Fe0.65Co0.35 (Im-3m, bcc, 298 K) | lab-measured | saturation magnetisation 2.43 T